{"formula": "Pr0.5Sr0.5Mn0.95Fe0.05O3 (powder, orthorhombic perovskite, 298 K)", "source": "lab-measured", "unit cell": "a = 5.387 Å, b = 5.434 Å, c = 7.729 Å"}
{"formula": "SmP3O9(H2O)5", "source": "lab-measured", "unit cell": "a = 13.889 Å, b = 11.496 Å, c = 7.719 Å"}
{"formula": "BiPO4 (monazite)", "source": "lab-measured", "unit cell": "a = 6.74 Å, b = 6.92 Å, c = 6.46 Å"}
{"formula": "YBa2Cu2.7Al0.3O6.99 (tetragonal 1-2-3)", "source": "lab-measured", "unit cell": "a = 3.863 Å, c = 11.672 Å"}
{"formula": "GdFeAsO0.9H0.1 (P4/nmm, ZrCuSiAs type)", "source": "lab-measured", "unit cell": "a = 3.89 Å, c = 8.4 Å"}
{"formula": "LiYSiO4 (monoclinic, P21/b, unique axis c, gamma 113.40 deg)", "source": "lab-measured", "unit cell": "a = 5.368 Å, b = 10.806 Å, c = 6.195 Å"}
{"formula": "Hf2Ga (I4/mcm, Al2Cu type)", "source": "lab-measured", "unit cell": "a = 6.686 Å, c = 5.295 Å"}
{"formula": "UIr2Ge2 (P4/nmm, HT modification, CaBe2Ge2 type)", "source": "lab-measured", "unit cell": "a = 4.156 Å, c = 9.773 Å"}
{"formula": "Li0.24PbTiS3 (monoclinic)", "source": "lab-measured", "unit cell": "a = 5.82 Å, b = 5.75 Å, c = 23.84 Å"}
{"formula": "V3As2 (P4/m)", "source": "lab-measured", "unit cell": "a = 9.413 Å, c = 3.336 Å"}
{"formula": "SmVO3 (perovskite, only a listed)", "source": "lab-measured", "unit cell": "a = 3.89 Å"}
{"formula": "Ca(VO)(Si4O10)(H2O)4 (cavansite, Pcmn setting)", "source": "lab-measured", "unit cell": "a = 9.778 Å, b = 13.678 Å, c = 9.601 Å"}